As measured, LiF (cubic) is found to have a melting point of 845 °C.
GaAs was studied experimentally, and its melting point equals 1260 °C.
As measured, ReSi2 is found to have a melting point of 2000 °C.
As measured, Na2S2O3(H2O)5 is found to have a melting point of 48 °C.
Rb (Im-3m, bcc) was studied experimentally, and its melting point equals 38 °C.
As measured, CrS is found to have a melting point of 1560 °C.
As measured, TaN is found to have a melting point of 3240 °C.
As measured, KOH is found to have a melting point of 410 °C.
As measured, TaC (Fm-3m, NaCl type) is found to have a melting point of 3800 °C.
IrNb (P4/mmm, L1_0) was studied experimentally, and its melting point equals 1900 °C.
RbI was studied experimentally, and its melting point equals 643 °C.
As measured, NiB (orthorhombic) is found to have a melting point of 1020 °C.
USi1.88 (Cc type, body-centred tetragonal, incongruent) was studied experimentally, and its melting point equals 1710 °C.
(Cl2AlNPCl3)2 (triclinic) was studied experimentally, and its melting point equals 192 °C.
As measured, K2WO4 is found to have a melting point of 933 °C.
As measured, HfSi2 (incongruent (peritectic)) is found to have a melting point of 1540 °C.